Laboratory data

[measured] Ba0.94Ca0.06Ti0.925Zr0.075O3 (ceramic, R-O phase boundary, 298 K): static permittivity = 1800